CeAl2Ga2 is a metal ($E_g$ = 0 eV).

What is the bandgap of tristrontium aluminate (Sr3Al2O6)? It is 6.3 eV.